Ta (bcc) by measurement -> Young's modulus 189 GPa
Fe (α, along [111], 298 K) by measurement -> Young's modulus 278 GPa
Ta (isotropic) by measurement -> Young's modulus 185.7 GPa
Al2O3 (99.9% pure) by measurement -> Young's modulus 390 GPa
Cu (polycrystal, cold-worked oxygen-free copper stabilizer, 4 K) by measurement -> Young's modulus 141 GPa
Co by measurement -> Young's modulus 214 GPa
U (α, maximum over directions, along in (100) plane, 38° from [001]) by measurement -> Young's modulus 288.32 GPa
Cu (polycrystal) by measurement -> Young's modulus 121.6 GPa
PbTe (polycrystal, n-type, hot-pressed) by measurement -> Young's modulus 64 GPa
SiO2 (amorphous, fused silica fibre) by measurement -> Young's modulus 74 GPa
Cu0.986Sn0.014 (polycrystal, 87% cold drawn, 298 K) by measurement -> Young's modulus 135.3 GPa
AuSn2 by measurement -> Young's modulus 103 GPa
Fe80B20 (amorphous, melt-spun metallic glass ribbon) by measurement -> Young's modulus 170 GPa
Al2O3 (whisker, tensile modulus) by measurement -> Young's modulus 427 GPa
Nb (along [100], 298 K) by measurement -> Young's modulus 152 GPa
MgO (ceramic, 294 K) by measurement -> Young's modulus 276 GPa
Pb0.50Sn0.50Te (Fm-3m, 6.8e+19 carriers per cm³, NaCl type, along [111], 298 K) by measurement -> Young's modulus 37 GPa
Ge (along [011]) by measurement -> Young's modulus 138 GPa
Sn (tetragonal, 298 K) by measurement -> Young's modulus 50 GPa
Si by measurement -> Young's modulus 163 GPa
Fe (maximum over crystal directions) by measurement -> Young's modulus 284 GPa
Na (bcc, along [110]) by measurement -> Young's modulus 5.5 GPa
Al2O3 (film, thermally grown oxide) by measurement -> Young's modulus 360 GPa
SiC (ceramic, hot pressed SiC-N grade) by measurement -> Young's modulus 437 GPa
Si3N4 (amorphous, film, 301 nm thick film) by measurement -> Young's modulus 233 GPa
V (Im-3m, bcc) by measurement -> Young's modulus 125 GPa
SiO2 (alpha-quartz, along c) by measurement -> Young's modulus 105 GPa
Cr3Si by measurement -> Young's modulus 351 GPa
Fe80Si10B10 (amorphous) by measurement -> Young's modulus 158 GPa
Cu (polycrystal, annealed electrolytic copper, 293 K) by measurement -> Young's modulus 125 GPa
AgCl by measurement -> Young's modulus 19.99 GPa
MoS2 (monolayer, effective, from in-plane stiffness, in the basal plane) by measurement -> Young's modulus 270 GPa